H0.5(Li(H2O)4)2.5(Ni(H2O)4)0.5Ce(H2O)3(CeMo12O42)(H2O)3 (3d, Ce4+, higher-energy peak, for Ce) | measured | core-level binding energy 905.5 eV
Nb2O5 (amorphous, Nb 3d doublet, lower-energy peak (3d5/2), for Nb) | measured | core-level binding energy 207.1 eV
Cu2S (chalcocite, 2p1/2, C 1s reference at 285.0 eV, for Cu) | measured | core-level binding energy 952.3 eV
Al (Al 2s, metal peak under surface oxide, referenced to oxide Al 2s at 121.0 eV, for Al) | measured | core-level binding energy 118.7 eV
NaH2PO4 (P 2p, referenced to C 1s at 285.0 eV, for P) | measured | core-level binding energy 134.2 eV
Gd (5p, doublet not resolved, for Gd) | measured | core-level binding energy 21 eV
InP (In 3d; line overlaps with In2O3 in surface film, for In) | measured | core-level binding energy 444.2 eV
As20Sb20S60 (amorphous, film, 2p, after 532 nm laser illumination, C 1s at 284.6 eV, for S) | measured | core-level binding energy 161.91 eV
SiO2 (O 1s, for O) | measured | core-level binding energy 533.3 eV
Ba (3d5/2, for Ba) | measured | core-level binding energy 779.3 eV
SrF2 (4s, for Sr) | measured | core-level binding energy 38 eV
NiF2(H2O)4 (1s, C 1s = 285.0 eV reference, for O) | measured | core-level binding energy 533.2 eV